Values from experiment

When Si (VO centre, 3 MeV proton irradiated, for vacancy-oxygen pair) is measured, the defect level below the conduction band is 0.136 eV.